formula, source, Vickers hardness [kgf/mm²]
"CoFeNiPd (Fm-3m, polycrystal, fcc, annealed, load near 5 N)", measured, 188
Mo0.9929Pt0.0071 (77 K), measured, 401
"ZrN (HV 0.05, 50 gf load)", measured, 1600
TiN (microhardness), measured, 2000
"Cu0.284Ni0.716 (polycrystal, annealed, typical value)", measured, 120
"Al (polycrystal, microhardness at about 40 gf load, non-prestressed, under 100 kgf/cm2 fluid pressure (near ambient))", measured, 22.2
MoB, measured, 2350
"Ni (100 g load, mechanically polished)", measured, 103